Experimental results

Measurements on NaF (Fm-3m, NaCl structure, adiabatic, 298 K) yield an elastic constant C11 of 97 GPa. Measurements on KCl (cubic, adiabatic, 298 K) yield an elastic constant C11 of 40.5 GPa. By experiment, one obtains for MgSiO3 (ilmenite) an elastic constant C11 of 472 GPa. Measurements on Sr8Ga16Ge30 (298 K) yield an elastic constant C11 of 100 GPa. Measurements on Bi (trigonal, 293 K) yield an elastic constant C11 of 62.8 GPa. By experiment, one obtains for RbCl (295.75 K) an elastic constant C11 of 37.4 GPa. Measurements on K0.8Na0.2NbO3 (constant field, [001]c-poled multidomain crystal, effective 4mm symmetry, 298 K) yield an elastic constant C11 of 274 GPa. Measurements on RbCl yield an elastic constant C11 of 37.2 GPa. Measurements on Dy (P63/mmc, hcp) yield an elastic constant C11 of 74 GPa. By experiment, one obtains for NaClO3 (cubic, 298 K) an elastic constant C11 of 49.2 GPa. Measurements on Be (hexagonal, adiabatic, 293 K) yield an elastic constant C11 of 308 GPa. By experiment, one obtains for Al (900 K) an elastic constant C11 of 80.81 GPa. Measurements on CdS (hexagonal, class 6mm) yield an elastic constant C11 of 90.7 GPa. Measurements on ZnS (F-43m, sphalerite) yield an elastic constant C11 of 105 GPa. Measurements on (Fe0.46Mn0.54)3Al2Si3O12 (Ia-3d, garnet) yield an elastic constant C11 of 308.5 GPa. By experiment, one obtains for SiO2 (β quartz, 873 K) an elastic constant C11 of 118.4 GPa. By experiment, one obtains for Mo (adiabatic, 500 K) an elastic constant C11 of 458 GPa. By experiment, one obtains for NiAl an elastic constant C11 of 204.6 GPa. By experiment, one obtains for Co2Zr an elastic constant C11 of 233 GPa. By experiment, one obtains for ZrC (carbon-deficient, ZrC0.89 to ZrC0.94, 298 K) an elastic constant C11 of 472 GPa. By experiment, one obtains for LiNbO3 an elastic constant C11 of 203 GPa. By experiment, one obtains for Ag (Fm-3m, fcc) an elastic constant C11 of 122 GPa. By experiment, one obtains for SiC (α) an elastic constant C11 of 504 GPa. Measurements on Ag (Fm-3m, fcc, 600 K) yield an elastic constant C11 of 113.5 GPa.